Reported measurements

compound & method & activation energy of diffusion [kJ/mol] \\
\hline
Si (polycrystal, substitutional dopant, for P) & experiment & 356 \\
Ti (β, low-temperature term of two-exponential fit, for Ti, 1170 to 1800 K) & experiment & 125 \\
Zr0.9865Fe0.0135 (polycrystal, for Zr, 1218 to 1518 K) & experiment & 151 \\
Fe (Im-3m, polycrystal, α, ferromagnetic, for Mn, 973 to 1033 K) & experiment & 234 \\
ThO2 (for Pa, 2073 to 2273 K) & experiment & 316 \\
MgO (polycrystal, Si-doped (about 2000 ppm), sintered at 1450 C, high-temperature region, volume diffusion, for O, 1739 to 1813 K) & experiment & 669 \\
Cu (Fm-3m, fcc, bulk self-diffusion, for Cu) & experiment & 197 \\
W (for C) & experiment & 169 \\
Mg2SiO4 (forsterite, for O, along c, 1548 to 1898 K) & experiment & 398 \\
Ag (polycrystal, for As, 915 to 1213 K) & experiment & 150 \\
Fe (γ, for Ni) & experiment & 280 \\
Fe (Im-3m, polycrystal, α, paramagnetic, for Ag, 1053 to 1173 K) & experiment & 259 \\
Cd (for Au, along c, 453 to 578 K) & experiment & 107 \\
Ag (for Sn, 865 to 1210 K) & experiment & 165 \\
MgO (representative literature value, for O) & experiment & 258 \\
MgO (<700 ppm total impurity, argon, for Mg, 1723 to 2673 K) & experiment & 266 \\
Al (for Si, 753 to 893 K) & experiment & 136 \\
Ni (for Sb, 1203 to 1674 K) & experiment & 264 \\
SiO2 (amorphous, for N2) & experiment & 109 \\
CaMgSi2O6 (diopside, 18O tracer, synthetic crystal, for O, along b, 1473 to 1643 K) & experiment & 310 \\
Fe (Im-3m, α, non-magnetic (paramagnetic) α-iron, for Mo) & experiment & 240 \\
UO2.006 (for O, 673 to 1173 K) & experiment & 88 \\
MgO (for O, 1573 to 2023 K) & experiment & 262 \\
Nb (polycrystal, for Co, 1580 to 1920 K) & experiment & 275 \\
Si (for Si, 1498 to 1673 K) & experiment & 460 \\
Cr0.110Fe0.554Ni0.336 (polycrystal, for Cr, 1298 to 1548 K) & experiment & 299 \\
Ta (Im-3m, bcc, for H) & experiment & 15 \\
Cr0.143Ni0.857 (polycrystal, for Fe, 1286 to 1536 K) & experiment & 296 \\
AlNi (polycrystal, for Ni, 1273 to 1623 K) & experiment & 307 \\
CaF2 (for Ca, 1260 to 1519 K) & experiment & 400 \\
Cd3Mg (disordered, for Cd, 368 to 473 K) & experiment & 70 \\
Ti (β, first term (Q1) of two-exponential fit, for U, 1173 to 1773 K) & experiment & 193 \\